Task: give the experimental result for ZnTe (approximate).
Answer: band gap 2.25 eV